Values from experiment

formula & method & density [g/cm³] \\
\hline
Cu2HgI4 (tetragonal (red)) & experiment & 6.1 \\
Ba8Al16Si30 (Pm-3n, type-I clathrate) & experiment & 3.3 \\